Measured properties

| compound | unit cell, lab-measured |
|---|---|
| Fe2(SO4)3(H2O)9 (P-31c, coquimbite) | a = 10.922 Å, c = 17.084 Å |
| NaGaGe3Se8 (monoclinic) | a = 7.233 Å, b = 11.889 Å, c = 17.55 Å |